CdS (acceptor, for excess S) | measured | defect level above the valence band 23 kcal/mol